Values from experiment

[lab-measured] Y2S3 (δ, monoclinic): unit cell = a = 10.17 Å, b = 4.02 Å, c = 17.47 Å
[lab-measured] Co(ClO4)2 (R-3m): unit cell = a = 4.818 Å, c = 21.8 Å
[lab-measured] Mn3O4 (tetragonal): unit cell = a = 5.75 Å, c = 9.42 Å
[lab-measured] Cu2CoSnS4 (tetragonal): unit cell = c = 10.805 Å
[lab-measured] KH2PO4 (tetragonal, 123 K): unit cell = c = 6.919 Å
[lab-measured] Ga0.34In0.66As (300 K): unit cell = a = 5.92 Å
[lab-measured] YBa2Cu4O8 (orthorhombic 124, approximate, rounded value): unit cell = a = 3.9 Å, b = 3.9 Å, c = 27.2 Å
[lab-measured] EuB6 (cubic): unit cell = a = 4.17 Å
[lab-measured] CaSiO3 (pseudowollastonite (high-pressure), triclinic): unit cell = a = 6.695 Å, b = 9.257 Å
[lab-measured] Cd0.97Ni0.02Mg0.01S (P63mc, film, wurtzite, nominal composition): unit cell = a = 4.111 Å, c = 6.674 Å
[lab-measured] YCrB4 (298 K): unit cell = b = 11.46 Å
[lab-measured] MnEr2S4 (orthorhombic): unit cell = a = 12.52 Å, b = 12.63 Å, c = 3.75 Å
[lab-measured] ZnSe (F-43m, sphalerite, 298 K): unit cell = a = 5.668 Å
[lab-measured] Ba2DyZrO5.5 (Fm-3m): unit cell = a = 8.462 Å
[lab-measured] NH4Sc(SO4)2 (P321, powder, trigonal, anhydrous alum type): unit cell = a = 5.027 Å
[lab-measured] Co(NH3)6SeO4I (J1_1 type): unit cell = a = 10.81 Å